Measured properties

composition & method & unit cell \\
\hline
CaB6O10(H2O)4 (nobleite) & experiment & a = 14.56 Å, b = 8.016 Å, c = 9.838 Å \\
Bi12TiO20 (powder, cubic) & experiment & a = 10.188 Å \\
CaAlB3O7 (johachidolite) & experiment & a = 7.968 Å, b = 11.724 Å, c = 4.374 Å \\
CoP1.5As1.5 (powder, skutterudite, as-synthesized, 298 K) & experiment & a = 7.965 Å \\
U2N2Te (I4/mmm, (Na,Bi)2O2Cl type) & experiment & a = 3.963 Å, c = 12.561 Å \\
Li10.35Si1.08Sn0.27P1.65S12 (tetragonal) & experiment & a = 8.678 Å, c = 12.574 Å \\
Zn0.27Fe2.73O4 (Fd-3m, powder, spinel, fine-grained, crystallites about 60 nm) & experiment & a = 8.409 Å \\
YbCo1.4Sn4.6 (cubic, approximate composition) & experiment & a = 9.563 Å \\
BiOCl (P4/nmm, bismoclite) & experiment & a = 3.89 Å, c = 7.37 Å \\
NiIn2S3.5Se0.5 (Fd-3m, spinel, 298 K) & experiment & a = 10.574 Å \\
Sb2S2.55Se0.45 & experiment & a = 11.421 Å, b = 3.857 Å, c = 11.297 Å \\
H2O (P63/mmc, ice Ih, 265 K) & experiment & a = 4.521 Å, c = 7.362 Å \\